Reported measurements

Researchers measured Fe2Ti (P63/mmc, MgZn2 type (C14), 37 at.% Ti) and found that its unit cell is a = 4.81 Å, c = 7.85 Å.

When Rb2ReBr6 (Fm-3m, powder, K2PtCl6 type) is measured, the unit cell is a = 10.49 Å.

Researchers measured Zn4NiTeO8 (cubic) and found that its unit cell is a = 8.54 Å.

Researchers measured CuLaS2 (monoclinic, unique axis c) and found that its unit cell is a = 6.5 Å.

When CeMg3 (Fm-3m, BiF3 type) is measured, the unit cell is a = 7.44 Å.

Researchers measured MnGa8S13 (orthorhombically distorted wurtzite superstructure, wurtzite-type subcell, not full supercell) and found that its unit cell is a = 3.74 Å, b = 6.37 Å, c = 6.02 Å.

When NaNO3 (R-3c, calcite type (NaNO3 structure), hexagonal cell, 296 K) is measured, the unit cell is a = 5.07 Å, c = 16.82 Å.

When Na2Ni(CN)4(H2O)3 (triclinic) is measured, the unit cell is a = 15.22 Å, b = 8.93 Å, c = 7.46 Å.

When (NH4)2BeF4 (I, orthorhombic, 293 K) is measured, the unit cell is a = 7.65 Å, b = 10.43 Å, c = 5.92 Å.

When CuAu (tetragonal, ordered) is measured, the unit cell is a = 3.98 Å.

Researchers measured Fe3C (θ) and found that its unit cell is a = 5.08 Å, b = 6.73 Å, c = 4.51 Å.

Researchers measured KB5O8 (β) and found that its unit cell is b = 11.7 Å.